Reported measurements

[experimental] Pr2O3 (for Pr): effective paramagnetic moment = 3.6 μB
[experimental] CoSe2 (Curie-Weiss law above 300 K, for Co): effective paramagnetic moment = 1.72 μB